Values from experiment

[measured] GaN (F-43m, film, cubic (zinc-blende), spectroscopic ellipsometry): band gap = 3.25 eV
[measured] Sb2Se3 (orthorhombic, indirect, 298 K): band gap = 1.03 eV
[measured] Al0.19Ga0.81As (film, band-edge photoluminescence peak energy, composition by AES, photoluminescence, 296 K): band gap = 1.67 eV
[measured] SiC (4H, 300 K): band gap = 3.25 eV
[measured] ZnP2 (black modification (type 2), from D exciton series, E perpendicular to c, exciton series, 2 K): band gap = 1.6 eV
[measured] GaAs (400 K): band gap = 1.38 eV
[measured] CdGeP2 (I-42d, chalcopyrite, Zn-doped, high-resistivity): band gap = 1.8 eV
[measured] MgO (bulk): band gap = 7.8 eV
[measured] ZnO (P63mc, wurtzite, direct, approximate, 300 K): band gap = 3.3 eV
[measured] B (polycrystal, thermal gap from intrinsic conduction, resistivity vs temperature): band gap = 1.39 eV
[measured] GaAs (2.4e+18 carriers per cm³, p-type, heavily doped, direct, 297 K): band gap = 1.4 eV
[measured] SrCl2: band gap = 7.5 eV
[measured] ZnBi12O20: band gap = 2.69 eV
[measured] Cs2Hg3S4 (direct): band gap = 2.81 eV
[measured] Ga2O3: band gap = 4.54 eV
[measured] PbS (low temperature): band gap = 0.29 eV